Laboratory data

[lab-measured] Pt (Fm-3m, fcc, 298 K): unit cell = a = 3.92 Å
[lab-measured] KZr2(PO4)3 (R-3c, kosnarite): unit cell = a = 8.69 Å, c = 23.88 Å
[lab-measured] SnCl4 (monoclinic): unit cell = a = 9.85 Å, b = 6.75 Å, c = 9.98 Å
[lab-measured] Pb5Sb8S17 (plagionite): unit cell = a = 13.47 Å, b = 11.82 Å, c = 19.99 Å
[lab-measured] Al4Si4O10(OH)8 (kaolinite): unit cell = a = 5.15 Å, b = 8.95 Å, c = 7.39 Å
[lab-measured] La0.94Y0.06B6: unit cell = a = 4.15 Å
[lab-measured] NdN (Fm-3m): unit cell = a = 5.14 Å
[lab-measured] NiSn (hexagonal): unit cell = a = 4.09 Å, c = 5.18 Å
[lab-measured] CaBe2P2O8 (hurlbutite): unit cell = a = 8.29 Å, b = 8.8 Å, c = 7.81 Å
[lab-measured] Na4CdGe2S7 (monoclinic): unit cell = a = 7.08 Å, b = 11.9 Å, c = 15.58 Å
[lab-measured] SrBe0.75Si1.25 (AlB2 type): unit cell = a = 4.03 Å, c = 4.68 Å
[lab-measured] CaAl2Si2O8 (anorthite): unit cell = a = 8.18 Å, b = 12.87 Å, c = 14.17 Å
[lab-measured] CeMn5.52Ni5.48 (P4/mbm, Ce(Mn0.55Ni0.45)11 type): unit cell = a = 8.33 Å, c = 4.91 Å
[lab-measured] PtS2 (P-3m1, CdI2 type, 523 K): unit cell = a = 3.54 Å, c = 5.08 Å
[lab-measured] InN (F-43m, zincblende, 298 K): unit cell = a = 4.98 Å
[lab-measured] AlOCl (FeOCl type): unit cell = a = 3.62 Å, b = 3.61 Å, c = 7.67 Å
[lab-measured] Si3N4 (powder, β, 293 K): unit cell = a = 7.6 Å, c = 2.91 Å
[lab-measured] Li (hexagonal): unit cell = a = 3.11 Å
[lab-measured] SiO2 (coesite, B2/b setting): unit cell = a = 7.14 Å, b = 12.38 Å, c = 7.14 Å
[lab-measured] Ti1.64Os2.36B2 (P-62m, 298 K): unit cell = a = 8.83 Å, c = 3.03 Å
[lab-measured] Sr2RuO4 (I4/mmm, K2NiF4 type): unit cell = a = 3.87 Å, c = 12.74 Å
[lab-measured] Pb9As13S28 (liveingite, monoclinic): unit cell = b = 70.9 Å
[lab-measured] Cu8GeSe6 (α, hexagonal): unit cell = a = 12.65 Å
[lab-measured] Cu2CoGeSe4 (orthorhombic): unit cell = b = 5.56 Å